[measured] Ge (split-off, 30 K): hole mass = 0.095 m_e
[measured] PbTe (Fm-3m, NaCl type, type of average not stated; anisotropy 12, 4 K): hole mass = 0.032 m_e
[measured] Ge (split-off): hole mass = 0.074 m_e
[measured] HgSe (F-43m, zincblende, approximate): hole mass = 0.17 m_e
[measured] PbSe (band curvature mass, one valley, longitudinal, 298 K): hole mass = 0.095 m_e
[measured] MoS2 (monolayer): hole mass = 0.6 m_e
[measured] ZnSb (Pbca, orthorhombic): hole mass = 0.53 m_e
[measured] ZnSnAs2 (preliminary value): hole mass = 0.5 m_e
[measured] Bi2Te3 (band curvature mass, multivalley, approximate, transverse, 298 K): hole mass = 0.045 m_e
[measured] CdSe (in the basal plane): hole mass = 0.4 m_e
[measured] SiC (F-43m, 3C, light holes): hole mass = 0.45 m_e
[measured] InAs0.09Sb0.91 (polycrystal, 6.5e+16 carriers per cm³, n-type sample, heavy holes, 300 K): hole mass = 0.49 m_e
[measured] Ge (Fd-3m, diamond, B parallel to [100], heavy holes, 4 K): hole mass = 0.28 m_e
[measured] Ge (diamond, heavy holes): hole mass = 0.28 m_e
[measured] Si (density-of-states, 100 K): hole mass = 0.83 m_e
[measured] Cd0.15Hg0.85Te: hole mass = 0.5 m_e
[measured] GaAs (light holes): hole mass = 0.094 m_e
[measured] GaAs (mean over directions, light holes): hole mass = 0.07 m_e
[measured] P (black phosphorus, cyclotron mass, field perpendicular to ac plane, 1.3-3.2 meV): hole mass = 0.22 m_e
[measured] Hg0.8Cd0.2Te (77 K): hole mass = 0.55 m_e
[measured] PbS (Fm-3m, cubic, transverse): hole mass = 0.075 m_e
[measured] CdSe (perpendicular mass, used for density of states, in the basal plane): hole mass = 0.41 m_e
[measured] CdTe (light holes, 300 K): hole mass = 0.1 m_e
[measured] GaAs: hole mass = 0.53 m_e